Values from experiment

formula	diffusion prefactor D0 (experimental) [cm²/s]
U (γ, for U)	0.00112
GaAs (anomalous diffusion, for Se, 1273 to 1473 K)	3000
Nb (Im-3m, bcc, for Nb)	0.52
Mg (P63/mmc, hcp, for Al, 573 to 673 K)	39
Ni53Sb47 (P63/mmc, B8_2, for Ni, along c)	0.069
Ti0.8Zr0.2CrMnH3 (for H)	0.00031
InSb (interstitial diffusion, for Cu)	3e-05
Al2O3 (low-temperature extrinsic regime, crushed crystal, recalculated surface area, for O)	1.8e-11
Au (for Ag, 903 to 1283 K)	0.072
Ag0.524Zn0.476 (polycrystal, for Ag, 673 to 883 K)	0.00455
Fe (α, dilute, below 1800 K, for W)	380
Ir0.03W0.97 (α, interdiffusion; nonlinear Arrhenius plot, highest temperatures only, for Ir)	39000